Experimental results

compound & method & quadrupole splitting [mm/s] \\
\hline
GdMn4Al8 (I4/mmm, ThMn12 type, for Gd) & experiment & 0.78 \\
LiFePO4 (triphylite, natural mineral, high-spin Fe(II), for Fe) & experiment & 3 \\
LiFePO4 (triphylite, Fe2+ at Fe site, natural sample with 92% area, for Fe) & experiment & 3 \\
Fe3(PO4)2(OH)3(H2O)5 (ferristrunzite, Fe3+, 28% area, natural mineral, for Fe, 298 K) & experiment & 0.38 \\